Measured properties

As measured, SiO2 (P42/mnm, stishovite) is found to have a shear modulus of 220.3 GPa.